The band gap is 0 eV for PdSbSe and 0 eV for Pd1.25Te2.